Laboratory data

Experiment gives P4O6 (298 K) a formation enthalpy of -1640 kJ/mol.
Experiment gives MgSO4 (Cmcm, 298 K) a formation enthalpy of -1280 kJ/mol.
Experiments find that Mg3Al(OH)8(CO3)0.5(H2O)2.5 (298 K) has a formation enthalpy of -4880 kJ/mol.
Experiment gives TiO2 (I41/amd, anatase, 298 K) a formation enthalpy of -941 kJ/mol.
Experiment gives AgF2 (distorted rutile type) a formation enthalpy of -365 kJ/mol.
Experiments find that B2O3 (298 K) has a formation enthalpy of -1270 kJ/mol.
Experiment gives CaCl2(H2O) (298 K) a formation enthalpy of -1110 kJ/mol.
Experiments find that ZnF2 (298 K) has a formation enthalpy of -764 kJ/mol.
Experiments find that NH4Al(SO4)2(H2O)12 (tschermigite, 298 K) has a formation enthalpy of -5940 kJ/mol.
Experiments find that ZrC (Fm-3m, NaCl type, 298 K) has a formation enthalpy of -207 kJ/mol.
Experiments find that CaAl2Si2O8 (P-1, anorthite, ordered, chemically pure natural sample, 298 K) has a formation enthalpy of -4230 kJ/mol.
Experiment gives HgS (cinnabar (red), 298.15 K) a formation enthalpy of -54 kJ/mol.
Experiments find that PbTe (Fm-3m, 298 K) has a formation enthalpy of -69 kJ/mol.
Experiments find that SiO2 (coesite, 298 K) has a formation enthalpy of -907 kJ/mol.
Experiments find that CdS (hexagonal) has a formation enthalpy of -162 kJ/mol.
Experiment gives ZnSO4(H2O)7 (298 K) a formation enthalpy of -3080 kJ/mol.
Experiment gives HgS (red (cinnabar)) a formation enthalpy of -58 kJ/mol.
Experiments find that BeO (from combustion enthalpy of the element) has a formation enthalpy of -611 kJ/mol.
Experiment gives (NH4)3ScF6 (298 K) a formation enthalpy of -3090 kJ/mol.
Experiment gives Tl2O3 (Ia-3, Mn2O3 type (D5_3), 298 K) a formation enthalpy of -395 kJ/mol.
Experiments find that Na2MoCl6 has a formation enthalpy of -1370 kJ/mol.
Experiment gives NH4Cl (solid, 298.15 K) a formation enthalpy of -316 kJ/mol.
Experiment gives TaN (hexagonal, 298 K) a formation enthalpy of -251 kJ/mol.
Experiments find that NaAlSi2O6(H2O) (analcite, 298 K) has a formation enthalpy of -3300 kJ/mol.